| Compound | Bandgap (eV) |
|---|---|
| Li2In2SiS6 | 3.61 |
| CeInPt4 | 0 |